Values from experiment

composition	Debye temperature (experimental) [K]
BN (hexagonal (h-BN))	598
InSb (F-43m, sphalerite, from elastic moduli, elastic, 0 K)	202.5